[experimental] NaCl (84 K): band gap = 9.0 eV
[experimental] InN (P63mc, film, 7.5e+18 carriers per cm³, wurtzite, n-type, renormalised gap, Burstein-Moss shift removed, residual strain, spectroscopic ellipsometry): band gap = 0.6 eV
[experimental] GaN (direct): band gap = 3.4 eV
[experimental] CaF2 (Fm-3m, cubic fluorite): band gap = 12.1 eV
[experimental] SiO2 (amorphous, film, REELS onset): band gap = 8.9 eV
[experimental] PbTe (Fm-3m, rock salt, 77 K): band gap = 0.2 eV
[experimental] SnS: band gap = 1.0 eV
[experimental] HgGa2Se4 (defect chalcopyrite, photoelectric): band gap = 1.9 eV
[experimental] Rb4Pb(PSe4)2 (orthorhombic): band gap = 2.2 eV
[experimental] SiC (P63mc, 6H, indirect, approximate, 623 K): band gap = 2.9 eV
[experimental] MnO2 (β, thermal gap from intrinsic conduction, intrinsic conductivity vs temperature): band gap = 0.3 eV
[experimental] AlAs (indirect, minimum close to X, approximate): band gap = 2.2 eV
[experimental] InP (from conductivity slope or optical absorption edge, not stated which, 298 K): band gap = 1.2 eV
[experimental] Se: band gap = 1.9 eV
[experimental] ZnS (F-43m, zincblende, 0 K): band gap = 3.8 eV
[experimental] CdTe (direct, from reflectivity threshold structure, reflectivity): band gap = 1.6 eV